Task: give the experimental result for Fe (δ, 1667 to 1775 K).
Answer: linear thermal expansion coefficient 23.6 10⁻⁶/K

Task: give the experimental result for Cd3P2 (300 K).
Answer: linear thermal expansion coefficient 9.63 10⁻⁶/K